Nb (293 K) | measured | longitudinal speed of sound 5070 m/s
PuO2 | measured | longitudinal speed of sound 5570 m/s